Values from experiment

## Y2O3 (Ia-3, film, bixbyite, 20 nm insulator film)
Measured results
static permittivity: 12.03

## Zn1.7Ti0.233Zr0.467Fe0.6O4 (β)
Measured results
static permittivity: 34

## PbSO4 (anglesite, mineral, radio to microwave frequency)
Measured results
static permittivity: 14

## Al2O3 (R-3c, sapphire, along c, 1073 K)
Measured results
static permittivity: 13.5

## LiNbO3 (clamped, congruent, doped 0.625 mol% ZrO2, in the basal plane, 298 K)
Measured results
static permittivity: 61

## K2SO4 (along optical axis of middle refractive index)
Measured results
static permittivity: 5.68

## Sr0.2Ca0.8TiO3 (ceramic, at microwave frequency)
Measured results
static permittivity: 181

## CdS (P63mc, wurtzite)
Measured results
static permittivity: 8.99